Laboratory data

composition & method & optical gap [eV] \\
\hline
ZnO (P63mc, film, wurtzite, doped with 0.87 at.% V, sputtered at 500 C, transmittance and reflectance) & experiment & 3.44 \\
Se (amorphous, film, obliquely deposited, before annealing, fit exponent n = 1.00, optical absorption) & experiment & 2.05 \\
ZnO (film, deposited at 100 C, annealed at 500 C, spectroscopic ellipsometry) & experiment & 3.21 \\
Mg3Bi2 (amorphous, film, as deposited, unannealed, optical absorption, 85 K) & experiment & 0.26 \\
Li2CdSnS4 (Pmn21, diffuse-reflectance spectroscopy) & experiment & 3.26 \\
As2Te3 (amorphous, film, optical absorption, 298 K) & experiment & 0.82 \\
TiO2 (I41/amd, powder, anatase, doped with 0.3% V, diffuse reflectance) & experiment & 3.05 \\
MnPS3 (monoclinic) & experiment & 3.0 \\